Reported measurements

| compound | unit cell, experimental |
|---|---|
| Rb2MoO4 (Na2SO4(I) type, high-temperature hexagonal phase) | a = 6.541 Å, c = 8.445 Å |
| TiSeTe (P-3m1, CdI2 type) | a = 3.651 Å, c = 6.317 Å |
| AgInSnS4 (cubic) | a = 10.74 Å |
| Ge (99.999% purity) | a = 5.658 Å |
| RbPuF5 (KUF5 type) | a = 15.22 Å, c = 10.61 Å |
| I2 | a = 7.3 Å, b = 4.8 Å, c = 9.8 Å |
| InFeZn2O5 (P63/mmc, (1,2)-type) | a = 3.309 Å, c = 22.57 Å |
| Cs2Ce2(SO4)5(H2O)2 (monoclinic) | a = 9.67 Å, b = 5.43 Å, c = 38.5 Å |
| Mn68.9Ni28.8Sn2.3 (powder, fcc γ, as-prepared, secondary phase in Mn50Ni40Sn10, 298 K) | a = 3.724 Å |
| CaPb3 (AuCu3 type) | a = 4.891 Å |
| TiP2 | b = 3.345 Å |
| KOs2O6 (Fd-3m, β-pyrochlore) | a = 10.099 Å |
| AgGaSe2 | c = 10.886 Å |
| Mg3(BO3)F0.88(OH)2.12 (fluoborite, natural crystal, minor impurities) | c = 3.1 Å |
| CuCoO2 (R-3m, CsCl2I type) | a = 2.85 Å |
| LiTl2Bi(NO2)6 (Fm-3, K3Co(NO2)6 type) | a = 10.64 Å |
| ZnSO4 (F-43m, cubic high-temperature form, high-temperature form, 740 C) | a = 7.18 Å |
| MnCe4S7 (P63, hexagonal) | a = 10.217 Å, c = 5.66 Å |
| H3NBH3 (tetragonal (high-temperature)) | c = 5.027 Å |
| YBa2Cu3O6.38 (orthorhombic 123) | a = 3.85 Å, b = 3.86 Å, c = 11.78 Å |
| Zr0.7Nb0.3Ni2Ga (Fm-3m, powder, Heusler, 300 K) | a = 6.037 Å |
| K0.5Na0.5Ta0.05Nb0.95O3 (ceramic, perovskite, doped with 0.4 mol% Fe) | a = 4.002 Å, b = 3.963 Å, c = 4.017 Å |
| Ba3Zn0.3Co0.7NbTaO9 (ceramic, perovskite, hexagonal cell) | a = 5.776 Å, c = 7.087 Å |
| (SnSe)1.15(V1.42Se2)4 (film) | c = 30.12 Å |
| KCuBr3 (monoclinic) | a = 9.29 Å, b = 14.43 Å, c = 4.28 Å |
| In2Mo6Te6 (P63/m) | a = 9.381 Å |
| TlCl (cP2) | a = 3.84 Å |
| U (β, tetragonal) | a = 10.76 Å, c = 5.66 Å |
| NiMn2O4 (Fd-3m, H1_1 (spinel type)) | a = 8.4 Å |
| FeMn2O4 (tetragonally distorted spinel) | a = 8.31 Å, c = 8.85 Å |
| Li4SiO4 (α, 150 K) | a = 11.532 Å, b = 6.075 Å, c = 16.678 Å |
| Cu0.656Zn0.248Al0.090Ti0.006 (polycrystal, cubic austenite, hot-rolled sheet, composition converted from wt.%, 298 K) | a = 5.866 Å |